Experiment gives Bi1.88Sr2.08Ca0.97Cu2.18O7.98 a unit cell of a = 5.41 Å, b = 5.42 Å, c = 30.93 Å.
Experiments find that CsTcO4 (orthorhombic) has a unit cell of a = 5.72 Å, c = 14.3 Å.
Experiment gives Na3V2(PO4)2F3 (P42/mnm, powder) a unit cell of a = 9.04 Å, c = 10.75 Å.
Experiment gives La0.875Ba0.125Mn0.875Ti0.125O3 (orthorhombic perovskite, 293 K) a unit cell of a = 5.57 Å, b = 7.85 Å, c = 5.57 Å.
Experiment gives (CoCl)LaNb2O7 (powder, tetragonal, 298 K) a unit cell of a = 3.91 Å, c = 11.63 Å.
Experiments find that Lu2Fe17 has a unit cell of a = 8.39 Å, c = 8.24 Å.
Experiments find that Cs3Sb (Cs3Sb type (or BiF3 type)) has a unit cell of a = 9.13 Å.
Experiment gives KH2PO4 (I-42d, tetragonal, 298 K) a unit cell of a = 7.45 Å, c = 6.98 Å.
Experiment gives FeVO4(H2O) (schubnelite) a unit cell of a = 6.59 Å, b = 5.43 Å, c = 6.62 Å.
Experiments find that Sr(Na0.25Sb0.75)O3 (powder, distorted perovskite) has a unit cell of a = 8.09 Å, b = 8.09 Å, c = 8.09 Å.
Experiments find that Pb5(AsO4)3Cl (P63/m, powder, apatite) has a unit cell of a = 10.25 Å, c = 7.46 Å.
Experiment gives YbZn2 (powder, orthorhombic, 298 K) a unit cell of a = 4.58 Å, b = 7.33 Å, c = 7.57 Å.
Experiments find that Li2SiO3 (orthorhombic) has a unit cell of a = 5.43 Å, b = 9.41 Å, c = 4.66 Å.
Experiment gives (UO2)2CO3(OH)2(H2O)4 (oswaldpeetersite) a unit cell of a = 4.14 Å, b = 14.1 Å, c = 18.37 Å.
Experiment gives Tm3Fe5O12 (Ia-3d, garnet) a unit cell of a = 12.28 Å.
Experiment gives Ti2N (P42/mnm, anti-rutile type, 298 K) a unit cell of a = 4.94 Å, c = 3.04 Å.